When Zn (conductivity, 298 K) is measured, the resistivity is 5.88 μΩ cm.